Measured properties

By experiment, one obtains for H2S2O7 a melting point of 35 °C.
By experiment, one obtains for NaIO3 a melting point of 422 °C.
By experiment, one obtains for Al2O3 a melting point of 2027 °C.
By experiment, one obtains for Ce(NO3)3(H2O)6 a melting point of 39 °C.